Values from experiment

By experiment, one obtains for SiO1.9 (amorphous, film, plasma CVD at 200 C, contains H) a refractive index of 1.47.
By experiment, one obtains for Cu(UO2)2(AsO4)2(H2O)8 (at 589 nm, metazeunerite) a refractive index of 1.65.
By experiment, one obtains for NaFe3(SO4)2(OH)6 (at 589 nm, along c) a refractive index of 1.75.
By experiment, one obtains for LiNbO3 (R3c, at 600 nm, congruent composition, in the basal plane) a refractive index of 2.3002.
By experiment, one obtains for LiB3O5 (Pna21, at 365 nm, least principal value) a refractive index of 1.5954.
Measurements on Ge3N4 (amorphous, film, grown thermally in hydrazine) yield a refractive index of 2.06.
Measurements on K2Mg(SO4)2(H2O)6 (at 656 nm, greatest principal value) yield a refractive index of 1.4731.
By experiment, one obtains for Fe (at 12398 nm) a refractive index of 6.41.
By experiment, one obtains for NaAl3Si3O10(OH)2 (at 589 nm, paragonite, greatest principal value) a refractive index of 1.6.
Measurements on LiNbO3 (at 600 nm, rhombohedral perovskite, in the basal plane, 298 K) yield a refractive index of 2.297.
Measurements on ZnSiAs2 (at 11500 nm, along c, 300 K) yield a refractive index of 3.1953.
Measurements on Au (film, at 400 nm, thin film, about 31 nm thick) yield a refractive index of 1.57.
By experiment, one obtains for CaBi2O2(CO3)2 (at 589 nm, beyerite, along c) a refractive index of 1.99.
By experiment, one obtains for AgI (at 589 nm, miersite) a refractive index of 2.2.
Measurements on Ca4Al2(OH)14(H2O)6 (at 589 nm, hydrocalumite, greatest principal value) yield a refractive index of 1.557.
Measurements on TiO2 (P42/mnm, powder, rutile, pigment, average index) yield a refractive index of 2.7.